composition	core-level binding energy (measured) [eV]
RbBr (3p3/2, for Rb)	238.4
Rb (2p3/2, for Rb)	1804
Co3O4 (2p1/2, Co2+ component, C 1s at 284.3 eV, for Co)	795.77
InSb (3d3/2, for In)	451.5
SeO2 (3d5/2, for Se)	58.9
Cr (L2 (2p1/2), relative to Fermi level, for Cr)	582.7
TiO2 (film, 2p1/2, Ti4+ component, C 1s at 285.0 eV, substoichiometric film, for Ti)	464.1
CuIn3Se5 (film, 4d, for In)	18
FeO (Fe 2p3/2, component in corrosion layer on steel, for Fe)	709.4
Pb3(CO3)2(OH)2 (4f7/2, precipitate on mixed metal oxide/carbon adsorbent, for Pb)	138.4
W (for W)	31.32
TiO2 (film, 1s, surface carrying Pt deposit (Pt/Ti 0.04), reduced in Ar at 550 C, for O)	530